Laboratory data

composition, source, superconducting temperature [K]
Cr0.6Ir0.4, experimental, 0.4
LaAl2, experimental, 3.24
"NbC0.829 (Fm-3m, NaCl type)", experimental, 1.05
"TiC (Fm-3m, NaCl type)", experimental, 3.42
"LaFeAsO0.65H0.35 (1111-type, maximum of second dome, ambient pressure)", experimental, 36
"V3Ga (wire core in vanadium sheath, annealed 1300 C)", experimental, 16.4
YC2, experimental, 3.9
"Ti (film, approximate, e-beam evaporated film 30-60 nm thick with Nb electrodes)", experimental, 0.3
"Tl2Ba2Ca3Cu4O12 (I4/mmm, 2234, body-centered tetragonal)", experimental, 115
Mo0.97Rh0.03 (bcc), experimental, 1.5
La1.85Sr0.15Cu0.975Ni0.025O4 (powder), experimental, 26.8
"Tl2CaBa2Cu2O8 (2122, onset, as-grown flux crystal, slow-cooled)", experimental, 110
SrFe1.3Ru0.7As2, experimental, 13.5
"Si0.246V0.72Ce0.034 (Pm-3n, A15)", experimental, 15.32
"Ba0.68K0.32Fe2As2 (I4/mmm, ThCr2Si2 type)", experimental, 38.5
"Bi1.7Pb0.3Sr1.9La0.1CuO6 (bulk diamagnetic onset at 100 Oe, as-grown)", experimental, 43
La2CuO4.1, experimental, 40
"MoS2Sr0.11(NH3)0.4 (ammonia-intercalated, overall analysed composition)", experimental, 5.2
Bi2Pd (lower-Tc of two crystal structures), experimental, 1.7
In3Mo15Se19, experimental, 4.3
Ba(Fe0.92Co0.08)2As2, experimental, 25
"(V0.955Fe0.045)3Ga (Pm-3n, Cr3Si type)", experimental, 10.1
"TaRh (P42/mnm, CrFe type (tetragonal))", experimental, 2
"Ru0.58W0.42 (P42/mnm, D8b)", experimental, 5.2